NiSO4 was studied experimentally, and its Néel temperature equals 37 K.
NdTe (Fm-3m, cubic) was studied experimentally, and its Néel temperature equals 13 K.
CeAl2 (Fd-3m, C15, approximate, antiferromagnetic assignment tentative) was studied experimentally, and its Néel temperature equals 3.5 K.
K2FeF5 was studied experimentally, and its Néel temperature equals 7.093 K.
As measured, Mn (cubic) is found to have a Néel temperature of 95 K.
TbNiSn was studied experimentally, and its Néel temperature equals 20 K.
As measured, FeS (cubic, orthorhombic below the Néel temperature) is found to have a Néel temperature of 238 K.
As measured, EuSe (Fm-3m, NaCl type, further transition to ferromagnetic order at lower temperature) is found to have a Néel temperature of 4.6 K.